- Ca9.6Ag0.4(PO4)6(OH)1.6 (P63/m, apatite): unit cell (experimental) a = 9.441 Å, c = 6.901 Å